Measured properties

composition, source, formation enthalpy [kJ/mol]
Cu9BiSe6 (298 K), experimental, -313.1
"FeP (relative to red phosphorus, 298 K)", experimental, -105.4